{"formula": "Os0.34W0.66 (P42/mnm, D8_b)", "source": "measured", "superconducting temperature [K]": 3.81}
{"formula": "Hg (solid, isotope-enriched, mean mass 203.4)", "source": "measured", "superconducting temperature [K]": 4.126}
{"formula": "La1.7Er0.1Sr0.2CuO4 (onset, oxygen content 4-y)", "source": "measured", "superconducting temperature [K]": 35}
{"formula": "Bi2Sr2CaCu2O8 (tetragonal, maximum reported Tc)", "source": "measured", "superconducting temperature [K]": 95}
{"formula": "ErRh4B4 (upper critical temperature, zero field; reentrant, normal again below 0.9 K)", "source": "measured", "superconducting temperature [K]": 8.7}
{"formula": "RuSr1.5Ca0.5PbCu2O8 (polycrystal, RuPb-1212, zero resistance, oxygen-deficient O8-δ, annealed at 890 °C)", "source": "measured", "superconducting temperature [K]": 20}
{"formula": "HgBa2Ca6Cu7O16 (P4/mmm, highest Tc, O16+delta)", "source": "measured", "superconducting temperature [K]": 89}
{"formula": "Mo6Se8 (grown by Br transport, Br-doped)", "source": "measured", "superconducting temperature [K]": 6.3}
{"formula": "Bi2Sr2Ca2Cu3O10 (Bi-2223, approximate, nominal composition)", "source": "measured", "superconducting temperature [K]": 110}
{"formula": "YBa1.2Sr0.8Cu3O6.9 (oxygen content approximate (6+d, d about 0.9))", "source": "measured", "superconducting temperature [K]": 84}
{"formula": "Cu1.4Mo6Se8 (rhombohedral Chevrel phase)", "source": "measured", "superconducting temperature [K]": 5.7}
{"formula": "YBa2Cu3O6.96", "source": "measured", "superconducting temperature [K]": 93}